Mg | experimental | heat of fusion 2.03 kcal/mol
BrF3 (solid) | experimental | heat of fusion 2.875 kcal/mol
GeH4 | experimental | heat of fusion 0.2 kcal/mol
GaAs | experimental | heat of fusion 23.2 kcal/mol
TeCl4 (at the melting point) | experimental | heat of fusion 4.5 kcal/mol
NaS | experimental | heat of fusion 2.26 kcal/mol